Reported measurements

| composition | linear thermal expansion coefficient [10⁻⁶/K], experimental |
|---|---|
| Al (polycrystal, 99.98% purity, mean over range, 293 to 573 K) | 25.5 |
| ZrB2 (P6/mmm, ceramic, AlB2 type (C32)) | 5.9 |
| YBa2Cu3O7 (oxygen content 7-δ, along a, 298 to 1200 K) | 7 |
| Al (approximate) | 24 |
| SiO2 (amorphous, silica glass) | 0.52 |
| LaCrO3 (ceramic, 1273 K) | 9.5 |
| Pr | 6.79 |
| (Mg0.7Co0.1Li0.1Sc0.1)2Si2O6 (protopyroxene, mean from room temperature, along b) | 12.9 |
| BaZr0.7Ce0.1Y0.2O3 (perovskite, oxygen-deficient (O3-delta), in air, 873 to 1173 K) | 8.4 |
| SiO2 (low quartz, along a, 473 to 773 K) | 23 |
| FeMnSiO4 (olivine, along c, 293 to 1273 K) | 13.1 |
| TbB6 (mean from 293 K to between 773 and 1073 K, 293 K) | 7.8 |
| TiC0.96 (298 to 1273 K) | 7.95 |
| Lu2Fe14B (P42/mnm, mean linear, from Curie temperature to 1000 K) | 15.6 |
| Ba (bcc, 298 K) | 20.6 |
| Hg (solid, along c, 85 to 194 K) | 47 |
| Rh (powder, 303 K) | 7.89 |
| Hg (solid, in the basal plane, 118 K) | 35.4 |
| Si (100 K) | -0.339 |
| ZrSiO4 (zircon) | 4.1 |
| Al2O3 (hexagonal) | 5.1 |
| Cr5Si3 (tetragonal) | 14.2 |
| Ag (1133.25 K) | 30.6 |
| Be (along a, 800 K) | 20.6 |